The conduction band of trieuropium tetrasulfide lies around 1.7 eV above its valence band. Thallium antimony disulfide is a semiconductor. Its band gap is about 1.56 eV.